| compound | defect level above the valence band [meV], lab-measured |
|---|---|
| Al0.7Ga0.3N (film, acceptor, activation energy, corrected for T^-3/2 mobility, for Mg, 450 to 800 K) | 396 |
| C (Fd-3m, diamond, acceptor, substitutional, ionisation energy, for B) | 372 |
| Ge (double acceptor, Bi doped, irradiated, for divacancy-donor complex) | 160 |
| InP (film, deep acceptor, approximate, MBE-grown, for Mn) | 240 |
| CdTe (acceptor, A center, for Cd vacancy-I_Te complex) | 128 |
| ZnSe (acceptor, for N) | 110 |
| In0.53Ga0.47As (shallow acceptor, doping 5e17 cm-3, for Cd) | 6.1 |
| CdTe (acceptor, substitutional, for Ag) | 108 |
| ZnSe (acceptor, depends on assumed Coulomb energy, for Na) | 128 |
| SiC (P63mc, 6H, acceptor, k2 site, tentative assignment, for B, 150 to 320 K) | 420 |
| SiC (P63mc, 4H, acceptor, average level, for Al) | 220 |
| Si (acceptor, Si site, for B) | 45 |
| CuInSe2 (film, acceptor, Fe2+ on In site, tentative assignment, for Fe) | 380 |
| GaAs (acceptor, Ga site, low temperature, for Mg) | 28.8 |
| GaAs (deep level, for Cr) | 790 |
| GaAs (F-43m, zincblende, deep acceptor, for Sn) | 167 |